Experiments find that InSb (at 31000 nm) has an extinction coefficient of 0.01.